Reported measurements

compound, source, unit cell
"BaRuO3 (P63/mmc, 6H)", measured, "a = 5.71 Å, c = 14 Å"
"La0.25Sr0.75FeO3 (Pm-3m, powder, cubic perovskite)", measured, a = 3.87 Å